[lab-measured] LiFePO4 (powder, along b, 300 to 773 K): linear thermal expansion coefficient = 14.7 10⁻⁶/K
[lab-measured] C (pyrolytic carbon, in the basal plane, 293 K): linear thermal expansion coefficient = 0.1 10⁻⁶/K